Laboratory data

## MnFe1.5Cr0.5O4 (spinel)
Measured results
Curie temperature: 483 K

## GdFe4P12 (Im-3, filled skutterudite)
Measured results
Curie temperature: 22 K

## Fe0.923Si0.077 (4 mass% Si)
Measured results
Curie temperature: 1008 K

## Fe0.77Co0.23Si
Measured results
Curie temperature: 40 K